With a bandgap of around 3.47 eV, B12As2 is a wide-gap material. What is the bandgap of YCo3B2? It has none, as it is a metal.